Values from experiment

KY(WO4)2 (C2/c, monoclinic, directly measured) was studied experimentally, and its density equals 6.5 g/cm³. As measured, CsCaI3 (Eu2+-doped) is found to have a density of 4.1 g/cm³. As measured, TiH2 (fcc) is found to have a density of 3.7 g/cm³. Fe0.929O (Fm-3m, rock-salt) was studied experimentally, and its density equals 5.6 g/cm³. As measured, Re (P63/mmc, hcp) is found to have a density of 21 g/cm³. As measured, Gd2LuAl2Ga3O12 (garnet, theoretical density, doped 1 at% Ce) is found to have a density of 6.9 g/cm³. NbC (Fm-3m, B1, X-ray density) was studied experimentally, and its density equals 7.8 g/cm³. ThSi (Pnma, FeB type) was studied experimentally, and its density equals 9.1 g/cm³. As measured, Na2B4O5(OH)4(H2O)8 (borax, 298 K) is found to have a density of 1.7 g/cm³. Cu6Fe2S8Sn (P-4m2, mawsonite, X-ray density) was studied experimentally, and its density equals 4.7 g/cm³. PuBe13 was studied experimentally, and its density equals 4.4 g/cm³. As measured, In3Pb4Bi7S18 (monoclinic) is found to have a density of 6.7 g/cm³. FeAsO4 (monoclinic, specific gravity) was studied experimentally, and its density equals 4.3 g/cm³. As measured, Sn (β, tetragonal, 293 K) is found to have a density of 7.3 g/cm³. CaNa2P2O7(H2O)4 (Pc, canaphite, measured specific gravity) was studied experimentally, and its density equals 2.2 g/cm³. As measured, Na2V6O16(H2O)3 (P2/m, barnesite, calculated from X-ray cell) is found to have a density of 3.2 g/cm³. (NH4)2Mn(SO4)2(H2O)6 (monoclinic) was studied experimentally, and its density equals 1.8 g/cm³. Al2SiO4F2 (topaz, colorless natural stone) was studied experimentally, and its density equals 3.6 g/cm³. As measured, Hg2Cl2 (tetragonal, 298 K) is found to have a density of 7.2 g/cm³. As measured, PbSe (solid at melting point, 1361 K) is found to have a density of 7.6 g/cm³. TiO2 (P42/mnm, rutile, specific gravity of mineral) was studied experimentally, and its density equals 4.2 g/cm³. As measured, S (α, 369 K) is found to have a density of 2 g/cm³. NOBF4 (Pnma, orthorhombic) was studied experimentally, and its density equals 2.2 g/cm³. As measured, NaFe(SO4)2(H2O)6 (C2/c, amarillite, X-ray density) is found to have a density of 2.2 g/cm³. As measured, Sc2O3 (calculated theoretical (pore-free) density) is found to have a density of 3.9 g/cm³. MgHAsO4(H2O)7 was studied experimentally, and its density equals 1.9 g/cm³. NaAlSi3O8 (P-1, albite, calculated from unit cell) was studied experimentally, and its density equals 2.6 g/cm³. TaP2 was studied experimentally, and its density equals 8.4 g/cm³. As measured, InF3 is found to have a density of 4.4 g/cm³.